Values from experiment

- Ag: mean surface energy (lab-measured) 1.13 J/m²
- Cu (1073 to 1173 K): mean surface energy (lab-measured) 1.8 J/m²
- Pt (solid-vapor surface): mean surface energy (lab-measured) 3 J/m²
- Fe (in argon, 1733 K): mean surface energy (lab-measured) 1.91 J/m²
- SiO2 (amorphous, total surface energy, anhydrous, 296 K): mean surface energy (lab-measured) 0.26 J/m²
- Au (crystal-vapour): mean surface energy (lab-measured) 1.485 J/m²
- Pb: mean surface energy (lab-measured) 0.61 J/m²
- Ag (in inert atmosphere, averaged over orientations, 1023 K): mean surface energy (lab-measured) 1.14 J/m²
- Al (423 to 473 K): mean surface energy (lab-measured) 1.14 J/m²
- Ti (1573 K): mean surface energy (lab-measured) 1.94 J/m²
- Ca(OH)2 (powder, internal surface energy (enthalpy), not free energy, 298 K): mean surface energy (lab-measured) 1.18 J/m²
- Cu (crystal-vapour): mean surface energy (lab-measured) 1.725 J/m²
- Fe2O3 (300 K): mean surface energy (lab-measured) 1.35 J/m²
- Al2O3 (γ): mean surface energy (lab-measured) 1.66 J/m²
- Ag (fcc, 1173 K): mean surface energy (lab-measured) 1.14 J/m²
- SiO2 (amorphous, 296 K): mean surface energy (lab-measured) 0.259 J/m²
- Na (polycrystal, bcc): mean surface energy (lab-measured) 0.273 J/m²
- Ti (solid-vapor, at the melting point): mean surface energy (lab-measured) 1.69 J/m²
- Al (polycrystal, foil in vacuum, surface oxide likely, corrected for grain boundary tension, 743 K): mean surface energy (lab-measured) 1.196 J/m²
- Ag (in He): mean surface energy (lab-measured) 1.14 J/m²
- Au (fcc, value for 0 K, 0 K): mean surface energy (lab-measured) 1.56 J/m²
- Au (reported as surface stress, near melting point, 1193 K): mean surface energy (lab-measured) 1.68 J/m²
- W (generally measured just below the melting point): mean surface energy (lab-measured) 2.9 J/m²
- MgO (in vacuum, 298 K): mean surface energy (lab-measured) 1 J/m²
- Sn (reported as surface stress, near melting point, in vacuum, 488 K): mean surface energy (lab-measured) 0.685 J/m²
- Al2O3 (2003 K): mean surface energy (lab-measured) 0.988 J/m²
- LiF (298 K): mean surface energy (lab-measured) 0.34 J/m²
- Fe (crystal-vapor): mean surface energy (lab-measured) 1.95 J/m²
- Cu (solid, extrapolated to melting point, 1357 K): mean surface energy (lab-measured) 1.72 J/m²
- Cu0.381Ni0.619 (composition converted from 60 wt% Ni, 1223 K): mean surface energy (lab-measured) 1.8 J/m²
- W (crystal-vapor): mean surface energy (lab-measured) 2.9 J/m²
- Al2O3 (1370 K): mean surface energy (lab-measured) 1.485 J/m²